Values from experiment

FeF3 (distorted ReO3 type, G type) | experimental | magnetic order antiferromagnetic
La0.334Sr0.666MnO3 (ceramic, low temperature; paramagnetic at high temperature) | experimental | magnetic order antiferromagnetic
TlMnF4(H2O) (powder) | experimental | magnetic order antiferromagnetic
Fe0.88S | experimental | magnetic order ferrimagnetic
MnRuAs (P-62m, Fe2P type) | experimental | magnetic order ferromagnetic
TmVO3 (perovskite, canted) | experimental | magnetic order antiferromagnetic
Gd0.6Y0.4 (P63/mmc, hcp, antiferromagnetic at intermediate temperatures) | experimental | magnetic order ferromagnetic
Fe49B5F46 (amorphous, film) | experimental | magnetic order ferromagnetic
Ni (Fm-3m, fcc, along [111]) | experimental | magnetic order ferromagnetic
URh2Si2 (collinear, polarized along c) | experimental | magnetic order antiferromagnetic
Nd(Co0.45Fe0.55)9Si2 (I41/amd, polycrystal, BaCd11-derived tetragonal) | experimental | magnetic order ferromagnetic
Pr0.5Sr0.5MnO3 (bulk, below 150 K) | experimental | magnetic order antiferromagnetic
MgFe2O4 (Fd-3m, spinel, incompletely inverse spinel) | experimental | magnetic order ferrimagnetic
Tb3Fe5O12 (Ia-3d, garnet) | experimental | magnetic order ferrimagnetic
CoPt (P4/mmm, L1_0, atomically ordered) | experimental | magnetic order ferromagnetic
HoAs (Fm-3m, B1, below 1.8 kOe) | experimental | magnetic order antiferromagnetic
YMn2Si2 (Mn moments) | experimental | magnetic order antiferromagnetic
BiMnO3 | experimental | magnetic order ferromagnetic
PrMnO3 (orthorhombic) | experimental | magnetic order antiferromagnetic
Fe3Se4 (monoclinic, NiAs type with ordered vacancies) | experimental | magnetic order ferrimagnetic
Tb (basal-plane ferromagnet below 220 K, helical above) | experimental | magnetic order ferromagnetic
PrB6 (Pm-3m, CaB6 type) | experimental | magnetic order antiferromagnetic
Fe0.55Ni0.45 | experimental | magnetic order ferromagnetic
CaMnO3 (Pnma, orthorhombic perovskite, G-type, canted) | experimental | magnetic order antiferromagnetic
NdRu2Al10 (Cmcm, YbFe2Al10 type) | experimental | magnetic order antiferromagnetic
UGe2 (ZrSi2 type) | experimental | magnetic order ferromagnetic
MnPS3 (two-dimensional flakes) | experimental | magnetic order antiferromagnetic
GdN (Fm-3m, NaCl type) | experimental | magnetic order ferromagnetic
TbVO3 (Pnma, GdFeO3-type perovskite, C-type spin order of V) | experimental | magnetic order antiferromagnetic
In0.98Cr0.02N (film, hysteresis seen at 5 and 300 K) | experimental | magnetic order ferromagnetic
Nd0.5Sr0.5MnO3 (CE-type, charge-ordered insulator below about 160 K; ferromagnetic metal between about 160 and 250 K) | experimental | magnetic order antiferromagnetic
MnS2 (pyrite) | experimental | magnetic order antiferromagnetic